{"formula": "NaCl (298 K)", "source": "experimental", "standard entropy [J/(mol K)]": 72}
{"formula": "VCl3 (298.15 K)", "source": "experimental", "standard entropy [J/(mol K)]": 130}
{"formula": "Re (P63/mmc, hcp, 298.15 K)", "source": "experimental", "standard entropy [J/(mol K)]": 37}
{"formula": "MgCl2(H2O)1 (298 K)", "source": "experimental", "standard entropy [J/(mol K)]": 137}
{"formula": "PbO (β, orthorhombic)", "source": "experimental", "standard entropy [J/(mol K)]": 69}
{"formula": "Fe2O3 (298 K)", "source": "experimental", "standard entropy [J/(mol K)]": 90}
{"formula": "Mg2Sn (298 K)", "source": "experimental", "standard entropy [J/(mol K)]": 102}
{"formula": "Ho2O3 (298 K)", "source": "experimental", "standard entropy [J/(mol K)]": 158}